Measured properties

Measurements on Gd2Co14B (effective K1, 4.2 K) yield a magnetic anisotropy constant of -1.4 MJ/m³. Measurements on Ni3Fe (K1, slowly cooled, atomically ordered) yield a magnetic anisotropy constant of -0.0025 MJ/m³. Measurements on MnAl (L1_0, 298 K) yield a magnetic anisotropy constant of 1.7 MJ/m³. Measurements on Co0.041Mn0.878Fe2.068O4 (290 K) yield a magnetic anisotropy constant of 0.00159 MJ/m³. Measurements on Gd2Co17 (R-3m, Th2Zn17 type) yield a magnetic anisotropy constant of -0.5 MJ/m³. By experiment, one obtains for Fe2.9Ti0.1O4 (titanomagnetite, K1, 290 K) a magnetic anisotropy constant of -0.025 MJ/m³. By experiment, one obtains for Co (uniaxial Ku1, 293 K) a magnetic anisotropy constant of 0.53 MJ/m³. Measurements on Co3Pt (film, perpendicular Ku, ordered phase, approximate maximum near 25% Pt, 298 K) yield a magnetic anisotropy constant of 2 MJ/m³. By experiment, one obtains for Ni (fcc, 298 K) a magnetic anisotropy constant of -0.006 MJ/m³. By experiment, one obtains for Co61.6Gd8.9Mo14.0Ar15.5 (amorphous, film, uniaxial film anisotropy Ku, RF bias sputtered, 298 K) a magnetic anisotropy constant of 0.0025 MJ/m³. Measurements on Gd16Tb6Co78 (amorphous, film, perpendicular anisotropy of film) yield a magnetic anisotropy constant of 0.04 MJ/m³. Measurements on Fe0.10Co0.40Ni0.50 (Fm-3m, fcc, K1; alloy percentages not stated as at.% or wt.%, 478 K) yield a magnetic anisotropy constant of -0.00543 MJ/m³. By experiment, one obtains for Fe (Im-3m, bcc, cubic K1, 298 K) a magnetic anisotropy constant of 0.0472 MJ/m³. By experiment, one obtains for CoFe2O4 (Fd-3m, spinel, K1, 293 K) a magnetic anisotropy constant of 0.27 MJ/m³. Measurements on Sm1.2Lu1.8Fe5O12 (Ia-3d, garnet, growth-induced uniaxial Ku) yield a magnetic anisotropy constant of 0.0304 MJ/m³. Measurements on Fe16N2 (α'' tetragonal, bulk, approximate) yield a magnetic anisotropy constant of 1 MJ/m³. By experiment, one obtains for Mn0.747Co0.245Fe1.99O4 (295 K) a magnetic anisotropy constant of 0.0176 MJ/m³. Measurements on BaFe12O19 (hexagonal, 298 K) yield a magnetic anisotropy constant of 0.3 MJ/m³. Measurements on Fe0.15Co0.25Ni0.6 (K1, 293 K) yield a magnetic anisotropy constant of -0.0026 MJ/m³. By experiment, one obtains for CrO2 (film, effective constant of 200 nm epitaxial film, 298 K) a magnetic anisotropy constant of 0.011 MJ/m³. Measurements on Tb3Fe5O12 (Ia-3d, garnet, 300 K) yield a magnetic anisotropy constant of -0.0007 MJ/m³. Measurements on MnFe2O4 (K1, approximate) yield a magnetic anisotropy constant of -0.004 MJ/m³. Measurements on MnBi (P63/mmc, NiAs type, low-temperature phase, 298 K) yield a magnetic anisotropy constant of 1.1 MJ/m³. Measurements on Co81Cr19 (P63/mmc, film, hcp, 100 nm thick film, 298 K) yield a magnetic anisotropy constant of 0.134 MJ/m³. By experiment, one obtains for YCo5 (P6/mmm, CaCu5 type, uniaxial K1, easy axis c, 4.2 K) a magnetic anisotropy constant of 7.38 MJ/m³. By experiment, one obtains for NiFe2O4 (Fd-3m, spinel, K1, 293 K) a magnetic anisotropy constant of -0.0065 MJ/m³. Measurements on FePt (P4/mmm, L1_0, uniaxial Ku, easy axis c, approximate) yield a magnetic anisotropy constant of 7 MJ/m³. Measurements on Fe3O4 (298 K) yield a magnetic anisotropy constant of -0.011 MJ/m³. Measurements on Gd21Co79 (amorphous, film, uniaxial constant Ku) yield a magnetic anisotropy constant of 0.01 MJ/m³. By experiment, one obtains for Pr2Fe14B (P42/mnm, 4.2 K) a magnetic anisotropy constant of 14.2 MJ/m³. Measurements on Fe (Im-3m, bcc, K1, 298 K) yield a magnetic anisotropy constant of 0.048 MJ/m³. By experiment, one obtains for Li0.5Fe2.5O4 (spinel, 300 K) a magnetic anisotropy constant of -0.0084 MJ/m³.